Laboratory data

Na2B4O5(OH)4(H2O)3 (tincalconite) by measurement -> density 1.9 g/cm³
RbBr (face-centred cubic) by measurement -> density 3.35 g/cm³
Fe2Al9Si4O22(OH)2 (C2/c, staurolite, 298 K) by measurement -> density 3.825 g/cm³
CaMg(CO3)2 (R-3, dolomite) by measurement -> density 2.8 g/cm³